Laboratory data

According to lab measurements, Pt (heat of sublimation to atoms at 25 C, 298 K) has a cohesive energy of 134.9 kcal/mol.
According to lab measurements, Au (Fm-3m, fcc, atomization enthalpy at 298 K, 298 K) has a cohesive energy of 88 kcal/mol.
In the laboratory, Na (enthalpy of atomization at 300 K, 300 K) shows a cohesive energy of 26 kcal/mol.
According to lab measurements, Au (heat of formation of gaseous atoms) has a cohesive energy of 88 kcal/mol.
According to lab measurements, AlP has a cohesive energy of 198 kcal/mol.
According to lab measurements, K (heat of sublimation) has a cohesive energy of 21.3 kcal/mol.
According to lab measurements, RbI (298 K) has a cohesive energy of 125.5 kcal/mol.
According to lab measurements, CaBr2 (experimental atomization energy per formula unit) has a cohesive energy of 257.3 kcal/mol.
According to lab measurements, U (enthalpy of atomization at 300 K, 300 K) has a cohesive energy of 125 kcal/mol.
According to lab measurements, Cd (sublimation enthalpy to monatomic gas at 298 K, 298 K) has a cohesive energy of 26.75 kcal/mol.
In the laboratory, Kr (Fm-3m, fcc) shows a cohesive energy of 2.67 kcal/mol.
In the laboratory, KBr (six-coordinate structure) shows a cohesive energy of 142 kcal/mol.
In the laboratory, Dy (P63/mmc, hcp, enthalpy of atomization, 298 K) shows a cohesive energy of 71.2 kcal/mol.
In the laboratory, Au (standard enthalpy of atomization at 298 K, 298 K) shows a cohesive energy of 82.99 kcal/mol.
According to lab measurements, Be (standard enthalpy of atomisation) has a cohesive energy of 78.3 kcal/mol.
In the laboratory, Mo (298 K) shows a cohesive energy of 160 kcal/mol.